Laboratory data

Zn2SiO4 (willemite) | lab-measured | band gap 5.4 eV